Laboratory data

In the laboratory, Ag (from elastic constants at absolute zero, elastic, 0 K) shows a Debye temperature of 235 K.

According to lab measurements, EuSe (Fm-3m, NaCl type, elastic) has a Debye temperature of 232 K.

According to lab measurements, Ag (Debye fit to heat capacity at T near Debye temperature, calorimetric) has a Debye temperature of 220 K.

In the laboratory, I8Sb8Sn38 (type-I clathrate, diffraction) shows a Debye temperature of 159 K.

In the laboratory, Li (limit as T approaches 0 K) shows a Debye temperature of 344 K.

In the laboratory, FeSiO3 (elastic, 298 K) shows a Debye temperature of 567 K.

According to lab measurements, PbSe (Fm-3m, rock salt, elastic) has a Debye temperature of 190 K.

In the laboratory, Cu (from low-temperature T^3 term, calorimetric) shows a Debye temperature of 345 K.

In the laboratory, Mo5Si3 shows a Debye temperature of 521 K.

In the laboratory, Pb (Debye-function fit to heat capacity data, calorimetric) shows a Debye temperature of 88 K.

In the laboratory, AgBr (measured at about half the Debye temperature) shows a Debye temperature of 140 K.

According to lab measurements, MgO has a Debye temperature of 946 K.

According to lab measurements, Ge (fitted to room-temperature data, calorimetric, 298 K) has a Debye temperature of 360 K.

According to lab measurements, Ga has a Debye temperature of 333 K.

In the laboratory, VO2.030 (powder, insulating phase, evaluated at 150 K, calorimetric, 150 K) shows a Debye temperature of 1190 K.

According to lab measurements, TeO2 (tetragonal, low-temperature limit, from heat capacity at 0.06-0.28 K, calorimetric) has a Debye temperature of 232 K.

In the laboratory, Ni (fcc, from elastic data, elastic) shows a Debye temperature of 446 K.

According to lab measurements, Au (from liquid-helium-range heat capacity, calorimetric) has a Debye temperature of 165 K.

According to lab measurements, AgCl (from elastic constants, elastic) has a Debye temperature of 146 K.

In the laboratory, Y3Fe5O12 shows a Debye temperature of 510 K.

According to lab measurements, Ge (from the -2 moment of the phonon spectrum (Debye-Waller type)) has a Debye temperature of 297 K.

In the laboratory, Ag (from data between half the Debye temperature and the Debye temperature, calorimetric) shows a Debye temperature of 220 K.

According to lab measurements, HfN (Fm-3m, NaCl type, diffraction, 298 K) has a Debye temperature of 291 K.

In the laboratory, Na (from low-temperature specific heat, calorimetric) shows a Debye temperature of 150 K.